[experimental] NdS (1700 K): work function = 3.89 eV
[experimental] TiO2 ((110) face, ordered surface annealed in vacuum, possibly slightly oxygen-deficient): work function = 5.5 eV
[experimental] Pt ((100) face): work function = 5.8 eV
[experimental] Pd: work function = 5.15 eV
[experimental] YbB6 (thermionic): work function = 3.13 eV
[experimental] NbN (film, MOCVD film, 20-50 nm, C and O below 3-5 at.%): work function = 4.72 eV
[experimental] W (polycrystal, effective value, pure W lamp cathode in Hg discharge, diffuse arc attachment, about 3000 K): work function = 4.52 eV
[experimental] Ni (623 K): work function = 5.05 eV